By experiment, one obtains for ZnFe2(SeO3)4 (monoclinic) a unit cell of a = 8.2 Å, b = 8 Å, c = 8.03 Å.

Measurements on MgMn2O4 (tetragonally distorted spinel) yield a unit cell of c = 9.32 Å.

Measurements on Fe2Al4Si5O18 (Fe-cordierite (cordierite type), 298 K) yield a unit cell of c = 9.29 Å.

Measurements on TlVF4 (tetragonal, 298 K) yield a unit cell of a = 7.43 Å, c = 12.64 Å.

By experiment, one obtains for Y2GeO5 (Q2 type, monoclinic, B2/b setting, unique axis c) a unit cell of a = 14.94 Å, b = 10.58 Å, c = 6.87 Å.

Measurements on Ho(PO3)3 (monoclinic C-form, Ic setting) yield a unit cell of a = 11.29 Å, b = 19.98 Å, c = 10.15 Å.

Measurements on Co (P63/mmc, hcp (A3), 293 K) yield a unit cell of a = 2.52 Å.

By experiment, one obtains for O2 (γ (cubic), 50 K) a unit cell of a = 6.84 Å.

Measurements on Ag2Te (Ag2Te I (cubic), 1098 K) yield a unit cell of a = 5.29 Å.

Measurements on Fe2O3 (α, undoped) yield a unit cell of a = 5.02 Å, c = 13.76 Å.

Measurements on Cu2GeSe3 (cubic) yield a unit cell of a = 5.55 Å.

By experiment, one obtains for TiIr3 (Pm-3m, AuCu3 type) a unit cell of a = 3.85 Å.

Measurements on ClF5 (S I plastic cubic) yield a unit cell of a = 5.7 Å.

Measurements on CeCr3S6 (orthorhombic) yield a unit cell of a = 13.08 Å, b = 11.23 Å, c = 10.68 Å.

Measurements on CaAlSi (P3, 5-fold stacking, 298 K) yield a unit cell of a = 4.22 Å, c = 22.06 Å.

By experiment, one obtains for SrTiO3 (bulk, 298 K) a unit cell of a = 3.9 Å.